Values from experiment

- NH4H2PO4 (for H, along c, 313 to 423 K): activation energy of ionic conduction (measured) 11.1 kcal/mol
- Zr0.85Yb0.3O2.15 (for O): activation energy of ionic conduction (measured) 26.1 kcal/mol
- LiAl11O17 (β-alumina, high-temperature region, for Li): activation energy of ionic conduction (measured) 8.54 kcal/mol
- SiO2 (amorphous, vitreous silica, fused silica with about 0.12 wt% hydroxyl, for Na, 433 to 553 K): activation energy of ionic conduction (measured) 28 kcal/mol
- Zr0.82Ca0.18O1.82 (Fm-3m, fluorite, for O, 1271 to 1745 K): activation energy of ionic conduction (measured) 26 kcal/mol
- LiAl11O17 (P63/mmc, beta alumina, high-temperature region, from fit of conductivity times T, for Li, 453 to 1073 K): activation energy of ionic conduction (measured) 8.56 kcal/mol